FeCr2O4 (Fd-3m, spinel, 298 K) | experimental | unit cell a = 8.378 Å
RhF3 (D0_12) | experimental | unit cell a = 4.89 Å, c = 13.65 Å